Measured properties

In0.53Ga0.47As (with In0.52Al0.48As, In0.52Al0.48As's edge is higher) by measurement -> size of the conduction band offset 0.5 eV
ZnO (film, with GaAs) by measurement -> size of the conduction band offset 0.44 eV
HfO2 (film, ultrathin film on Si, with Si, HfO2's edge is higher) by measurement -> size of the conduction band offset 1.7 eV
In0.48Ga0.52P (film, disordered InGaP, (100) MOCVD interface, 0.05 min AsH3 cover, with GaAs, In0.48Ga0.52P's edge is higher) by measurement -> size of the conduction band offset 0.2 eV